formula	magnetic order (experimental)
Fe2O3 (maghemite, γ)	ferrimagnetic
EuTe (Fm-3m, rocksalt)	antiferromagnetic
Pd3Fe (atomically ordered alloy)	ferromagnetic
BaFeO2F (G-type)	antiferromagnetic
SmRh4B4	antiferromagnetic
UNiCuSi2 (I4/mmm, ThCr2Si2 type)	antiferromagnetic
Tm (hcp, four layers down, three layers up along c, 4.2 K)	ferrimagnetic
La1.2Sr1.8Mn2O7 (bulk)	ferromagnetic
SmCrO3	antiferromagnetic
Cs3C60 (Pm-3n, A15, ambient pressure)	antiferromagnetic
Co70B20P10 (amorphous)	ferromagnetic
TbNiSi2 (Cmcm, CeNiSi2 type)	antiferromagnetic
Co61.6Gd8.9Mo14.0Ar15.5 (amorphous, film)	ferrimagnetic
RbMnF4 (canted)	antiferromagnetic
Fe2O3 (α, haematite)	antiferromagnetic
SmCu4Ag (F-43m, polycrystal, AuBe5 type)	antiferromagnetic
Fe7Si8O22(OH)2 (grunerite, spin-canted below 7 K)	antiferromagnetic
Ga0.947Mn0.053As (film, metallic p-type epitaxial film, in-plane easy axis)	ferromagnetic
La0.7Sr0.3Mn0.9Ti0.1O3 (R-3c, polycrystal)	ferromagnetic
TbIr2Si2 (I)	antiferromagnetic
DyRu4B4 (body-centered tetragonal)	ferromagnetic
Mn3Pt (non-collinear)	antiferromagnetic
LaMnO3.12 (perovskite, cation-deficient)	ferromagnetic
YMn2Ge2	antiferromagnetic
EuLiH3 (perovskite)	ferromagnetic
LiMnFeF6 (P321)	ferrimagnetic
NdMg3 (Fm-3m, polycrystal, BiF3 type)	antiferromagnetic
Dy (planar ferromagnet, helical at higher temperature)	ferromagnetic
HoCu4Al (P6/mmm, CaCu5 type)	antiferromagnetic
ScMn6Sn6	antiferromagnetic
YbVO3 (Pnma, GdFeO3-type perovskite, G-type spin order of V)	antiferromagnetic
Dy (hexagonal)	ferromagnetic